Laboratory data

Researchers measured Pt (for Pt) and found that its vacancy formation energy is 135 kJ/mol. Researchers measured Ni (for Ni) and found that its vacancy formation energy is 168 kJ/mol.